Measured properties

## GdAlO3 (orthorhombic)
Experimental results
Néel temperature: 3.878 K

## MnF2 (body-centred tetragonal)
Experimental results
Néel temperature: 67 K

## Co0.3Mn0.3Fe0.4
Experimental results
Néel temperature: 275 K

## Nd0.9Eu0.1CrO3 (Pnma, polycrystal, orthorhombic perovskite, Cr sublattice ordering)
Experimental results
Néel temperature: 224.1 K

## TbCuSi (P63/mmc, Ni2In type)
Experimental results
Néel temperature: 16 K

## PrFeAsO (Pr sublattice ordering, Fe orders much higher)
Experimental results
Néel temperature: 11 K

## Ho2PdSi3 (P6/mmm, AlB2-derived hexagonal)
Experimental results
Néel temperature: 7.7 K

## USb (NaCl type)
Experimental results
Néel temperature: 241 K

## CrSb2 (Pnnm, marcasite/loellingite type)
Experimental results
Néel temperature: 274 K

## UO2
Experimental results
Néel temperature: 30.4 K

## Cr5S6 (ferrimagnetic above, up to 305 K)
Experimental results
Néel temperature: 165 K

## MnGa2O4 (Fd-3m, spinel)
Experimental results
Néel temperature: 32 K

## PrBa2Cu3O7 (Pr ordering, approximate)
Experimental results
Néel temperature: 17 K

## EuMo6S8 (Chevrel phase, complex antiferromagnetic order)
Experimental results
Néel temperature: 0.3 K

## GdFeO3 (Fe sublattice ordering)
Experimental results
Néel temperature: 650 K

## GdMo6S8 (ceramic, Chevrel)
Experimental results
Néel temperature: 0.85 K

## Sm (rhombohedral)
Experimental results
Néel temperature: 109 K

## FeOOH (Cmcm, lepidocrocite (γ))
Experimental results
Néel temperature: 70 K

## Cs2MnCl4(H2O)2 (triclinic)
Experimental results
Néel temperature: 1.8 K

## CoSb (P63/mmc, NiAs type)
Experimental results
Néel temperature: 40 K

## HoNi2B2C
Experimental results
Néel temperature: 5.2 K

## V2O3 (corundum)
Experimental results
Néel temperature: 150 K

## Ce2Ni1.04Pd0.96Sn (zero field, approximate; second magnetic anomaly near 1.45 K)
Experimental results
Néel temperature: 1.2 K

## PrBa2Cu3O6 (tetragonal, Pr sublattice ordering)
Experimental results
Néel temperature: 10 K

## V2O3 (approximate, on cooling, first-order metal-insulator and structural transition)
Experimental results
Néel temperature: 155 K

## SmPdSn
Experimental results
Néel temperature: 11 K

## ErBi (Fm-3m, NaCl type)
Experimental results
Néel temperature: 3.9 K

## (Fe0.78Rh0.22)2O3 (R-3c, corundum)
Experimental results
Néel temperature: 805 K

## FeClMoO4 (tetragonal layered, 3D ordering)
Experimental results
Néel temperature: 69.2 K

## Nd2Ir2O7 (Fd-3m, pyrochlore, weakly conducting sample, long-range Ir order, approximate; susceptibility anomaly at 105 K)
Experimental results
Néel temperature: 8 K

## TbMnO3 (onset of sinusoidal antiferromagnetic order)
Experimental results
Néel temperature: 41 K

## VBr2
Experimental results
Néel temperature: 29 K